Laboratory data

formula, source, density [g/cm³]
"FeSbS (P21/c, gudmundite, natural mineral, specific gravity)", lab-measured, 6.72
"Ag (cast, 293 K)", lab-measured, 10.5
"BaCsP3O9(H2O)2 (P21/c, X-ray density, 293 K)", lab-measured, 3.284
"AmI2 (P21/c, EuI2 type)", lab-measured, 6.6
"BaFe12O19 (powder, M-type hexaferrite)", lab-measured, 5.27
"C (hexagonal diamond, theoretical density from lattice)", lab-measured, 3.51
NiO (cubic), lab-measured, 6.87
"CaSiO3 (parawollastonite, natural, near-ideal composition)", lab-measured, 2.922
"KAlSi3O8 (C2/m, sanidine/orthoclase, given as specific gravity)", lab-measured, 2.56
Tl2AgCu2As3S7 (gabrielite), lab-measured, 5.36
"MgSO3(H2O)6 (hexagonal, 298 K)", lab-measured, 1.72
CsCdGdSe3 (153 K), lab-measured, 5.621